Measured properties

By experiment, one obtains for K2MnCl6 (Fm-3m, powder, K2PtCl6 type, fit 63 to 295 K, for Mn) an effective paramagnetic moment of 3.9 μB.
By experiment, one obtains for Fe0.06Co0.94As3 (Im-3, skutterudite, for Fe) an effective paramagnetic moment of 2.06 μB.